composition, source, linear thermal expansion coefficient [10⁻⁶/K]
"Cu (typical value for piping material, 273 to 373 K)", experimental, 16.8
LiF (673 K), experimental, 49.3
"Al (mean over range, 253 to 373 K)", experimental, 23.6
Rh (773 K), experimental, 9.8
"Ti (P63/mmc, α (hcp), 294 to 922 K)", experimental, 10.1
Be (813 K), experimental, 20.3
"(Fe0.97Cr0.03)3C (polycrystal, cementite, mean from 293 K to Curie temperature, along b, 293 K)", experimental, 2
"SiO2 (quartz, foundry sand, 99% SiO2, mean over range including alpha-beta transition, 293 to 873 K)", experimental, 24
SiC, experimental, 4.36
"BaGa4Se7 (monoclinic, along c)", experimental, 11.7
"ZrB2 (hexagonal, 293 to 1273 K)", experimental, 5.5
Al (800 K), experimental, 33.3
ZrB2, experimental, 8
"Mo2C (hexagonal, in the basal plane, 298 K)", experimental, 4.1
"Ni (Fm-3m, fcc, 273 to 373 K)", experimental, 13.3
"Al2O3 (ceramic, 99.9% purity)", experimental, 6.8
Mo5Si3 (543 to 1343 K), experimental, 6.7
"Bi2Te3 (along c, 200 K)", experimental, 20
KI (cubic), experimental, 40.3
"Si3N4 (amorphous, film)", experimental, 3
"Si3N4 (ceramic, commercial dense grade, 298 to 1073 K)", experimental, 3.2
TiB2 (hexagonal), experimental, 7.8
"Te (trigonal, in the basal plane, 293 to 373 K)", experimental, 27.2
"GdVO4 (I41/amd, zircon, along a, 298 to 873 K)", experimental, 2.97